Measured properties

- SiC (liquid metal, with Al, 1373 K): work of adhesion (measured) 1.4 J/m²
- TiC (ceramic, liquid metal, reactive wetting, after 120 min in argon, with Al0.9957Cu0.0043, 1073 K): work of adhesion (measured) 1.3 J/m²
- CrB2 (liquid metal, with Ni): work of adhesion (measured) 3.3 J/m²
- Fe3O4 ((111) face, 3.6 nm Ag particles, with Ag, 300 K): work of adhesion (measured) 2.5 J/m²
- C (graphite, liquid metal, with Bi, 1273 K): work of adhesion (measured) 0.095 J/m²
- C (diamond, liquid metal, with Ge, 1423 K): work of adhesion (measured) 0.34 J/m²
- Cu (liquid metal, 200 K above melting, no ultrasound, with Sn0.784Pb0.216): work of adhesion (measured) 0.89 J/m²
- B4C (liquid metal, after 5 min, with Al, 1423 K): work of adhesion (measured) 1.5 J/m²
- SiC (ceramic, liquid metal with 43.0 at% Si, hot-pressed SiC with B4C, with Fe, 1873 K): work of adhesion (measured) 2.3 J/m²
- C (diamond, liquid metal, with Sn, 1273 K): work of adhesion (measured) 0.19 J/m²
- Al2O3 (solid metal, in H2, with Cu, 1123 K): work of adhesion (measured) 0.47 J/m²
- Al2O3 (sapphire, liquid metal, high-purity Ni (<31 ppm impurities), corrected to 1500 C, with Ni, 1773 K): work of adhesion (measured) 1.4 J/m²
- C (diamond, liquid metal, with In, 1273 K): work of adhesion (measured) 0.1 J/m²
- Al2O3 (liquid metal, at metal's melting point, with Si): work of adhesion (measured) 0.88 J/m²
- MgO (liquid metal, in vacuum, with Fe): work of adhesion (measured) 1.1 J/m²
- C (graphite, liquid alloy, with Cu0.95Co0.05, 1573 K): work of adhesion (measured) 0.34 J/m²
- BeO (liquid metal, with Ni): work of adhesion (measured) 0.96 J/m²
- C (graphite, liquid metal, with Ga, 1273 K): work of adhesion (measured) 0.17 J/m²
- Al2O3 (solid metal, with Ag, 973 K): work of adhesion (measured) 0.43 J/m²
- Al2O3 (polycrystal, solid metal, sintered at 700 C in H2, with Ag): work of adhesion (measured) 0.43 J/m²
- Al2O3 (liquid metal, with Ag, 1373 K): work of adhesion (measured) 0.32 J/m²
- SiC (ceramic, liquid metal, hot-pressed SiC, with Cu, 1408 K): work of adhesion (measured) 0.036 J/m²
- C (diamond, liquid metal, with Pb, 1273 K): work of adhesion (measured) 0.26 J/m²